Ga5V2 has a bandgap of 0 eV. It is a metal. RhV3 is metallic, so its bandgap is 0 eV.